Q: What density has been measured for RhBiTe (pyrite-type derivative, 298 K)?
A: 10.61 g/cm³.